TiO2 (Pbca, brookite, specific gravity) was studied experimentally, and its density equals 4.085 g/cm³.

Be13Sb (Fm-3c, NaZn13 type, directly measured density) was studied experimentally, and its density equals 3 g/cm³.

As measured, Ge0.11As0.22Se0.67 (amorphous) is found to have a density of 4.488 g/cm³.

Ge (Fd-3m, diamond, theoretical (fully dense)) was studied experimentally, and its density equals 5.33 g/cm³.

As measured, UO2 (Fm-3m, fluorite, theoretical (X-ray) density, 298 K) is found to have a density of 10.956 g/cm³.

As measured, NbC (fcc, pyrolytic deposit) is found to have a density of 7.8 g/cm³.

Hg3S2SiF6 (α, orthorhombic, calculated from lattice parameters) was studied experimentally, and its density equals 6.607 g/cm³.

P (less dense of two forms listed) was studied experimentally, and its density equals 1.83 g/cm³.

CaMnSi2O6 (johannsenite) was studied experimentally, and its density equals 3.56 g/cm³.

ReO3 (Pm-3m, cubic D0_9 type) was studied experimentally, and its density equals 7.43 g/cm³.

MnZn2SiO4(OH)2 (hodgkinsonite) was studied experimentally, and its density equals 3.95 g/cm³.

MoC (η) was studied experimentally, and its density equals 9.15 g/cm³.

As measured, FeSn(OH)6 (Pn-3m, natanite, X-ray density) is found to have a density of 4.035 g/cm³.

Pb2Cu(AsO4)(SO4)OH (arsentsumebite) was studied experimentally, and its density equals 6.4 g/cm³.

As measured, SiO2 (quartz, specific gravity) is found to have a density of 2.6 g/cm³.

Ca2MgSi2O7 (akermanite, printed as specific gravity) was studied experimentally, and its density equals 3 g/cm³.

As measured, NH4ClO3 (R3m, trigonal) is found to have a density of 1.91 g/cm³.

As measured, ICl3 (298 K) is found to have a density of 3.12 g/cm³.

U0.8Pu0.2N (theoretical density) was studied experimentally, and its density equals 14.32 g/cm³.

Lu (293 K) was studied experimentally, and its density equals 9.74 g/cm³.

SrTiO3 (cubic, specific gravity) was studied experimentally, and its density equals 5.13 g/cm³.

As measured, Fe3Al2Si3O12 (almandite garnet, given as specific gravity) is found to have a density of 4.32 g/cm³.

Fe2(SO4)3(H2O)9 (paracoquimbite, from specific gravity) was studied experimentally, and its density equals 2.11 g/cm³.

As measured, YN (cubic, theoretical density) is found to have a density of 5.9 g/cm³.